Task: give the experimental result for YbSi2 (hexagonal).
Answer: unit cell a = 3.77 Å

Q: What unit cell has been measured for Ba7.96Ga15.9Sn30.1 (I-43m, 4.3e+19 carriers per cm³, type-VIII clathrate, n-type, 300 K)?
A: a = 11.596 Å.

Task: give the experimental result for Sr2MnO4 (I4/mmm, K2MgF4 type).
Answer: unit cell a = 3.79 Å, c = 12.43 Å

Q: What unit cell has been measured for Cs2LiYCl6 (Fm-3m, elpasolite, Ce-doped)?
A: a = 10.481 Å.

Task: give the experimental result for Ti0.50N0.48O0.02 (cubic).
Answer: unit cell a = 4.24 Å

Task: give the experimental result for LiF.
Answer: unit cell a = 4.02 Å

Task: give the experimental result for Gd3Ni7B2 (P63/mmc, 298 K).
Answer: unit cell c = 14.342 Å

Q: What unit cell has been measured for NaK2MgCa1.5Al8Si28O72(H2O)28 (P63/mmc, erionite)?
A: a = 13.15 Å, c = 15.05 Å.